Reported measurements

composition	heat of fusion (experimental) [kJ/mol]
ZnBr2	16
K2Cr2O7 (monoclinic)	36
Pu (Im-3m, ε, bcc)	2.8
Cd(NO3)2(H2O)4 (orthorhombic)	33
ErI3	42
CaSiO3	56
Fe2SiO4 (Mg2SiO4 type)	92
P (α-white (cubic))	0.63
Ir	41
RbHSO4	13
KOH	8.3
Kr (Fm-3m, fcc)	1.6